compound, source, shear modulus [GPa]
"BaF2 (polycrystal, cubic, 293 K)", measured, 25
"Mg2SiO4 (polycrystal, orthorhombic, 293 K)", measured, 81
"C60 (Fm-3m, polycrystal, fcc, 293 K)", measured, 4.1
"Cu (average value, isotropic, 298 K)", measured, 43